Values from experiment

InP (n-type, Ni/Cu bilayer contact, with Cu) by measurement -> Schottky barrier for electrons 0.78 eV
GaAs (n-type, NH4OH:H2O2:H2O etched (residual oxide 8-10 A), as-deposited contact, with Au) by measurement -> Schottky barrier for electrons 0.81 eV
GaAs ((100) face, n-type, clean surface, with Mn) by measurement -> Schottky barrier for electrons 0.89 eV
GaAs ((001) face, laterally homogeneous, image-force corrected, with Al) by measurement -> Schottky barrier for electrons 0.9 eV
Si (n-type, typical value, with Mo) by measurement -> Schottky barrier for electrons 0.68 eV
Si (n-type, amorphous alloy contact, annealed, with W70Zr30) by measurement -> Schottky barrier for electrons 0.58 eV
GaAs ((100) face, n-type, CE surface, with Au, 300 K) by measurement -> Schottky barrier for electrons 0.82 eV
GaAs ((110) face, n-type, air-exposed cleaved surface, unannealed, with Al, C-V) by measurement -> Schottky barrier for electrons 0.84 eV
Si ((001) face, n-type, extrapolated to ideality factor 1, laterally homogeneous, with Au, 100 to 350 K) by measurement -> Schottky barrier for electrons 0.86 eV
GaAs (n-type, NH4OH:H2O2:H2O etched (residual oxide 8-10 A), contact annealed at 350 C, with Mn) by measurement -> Schottky barrier for electrons 0.81 eV
Si ((001) face, n-type Si, uniform epitaxial NiSi2 layer, with NiSi2) by measurement -> Schottky barrier for electrons 0.4 eV
GaN (n-type, TBCl-etched surface, ideality factor 1.18, with Ni) by measurement -> Schottky barrier for electrons 1.1 eV
CdS (n-type, chemically prepared surface, with Pt, 300 K) by measurement -> Schottky barrier for electrons 1.2 eV
SiC (F-43m, (100) face, 3C, as deposited, grown on 3C-SiC, with Pt) by measurement -> Schottky barrier for electrons 0.77 eV
GaAs (n-type, reactive-ion etched surface, mean of minor distribution, with Au, 298 K) by measurement -> Schottky barrier for electrons 0.85 eV
ZnO (with Pt, 300 K) by measurement -> Schottky barrier for electrons 0.75 eV